Reported measurements

- Pd20Te7 (rhombohedral, Pd20Sb7 type): unit cell (measured) a = 11.797 Å, c = 11.172 Å
- Y2Fe17 (P63/mmc, powder, Th2Ni17 type, not corrected for refraction, 293 K): unit cell (measured) a = 8.463 Å, c = 8.306 Å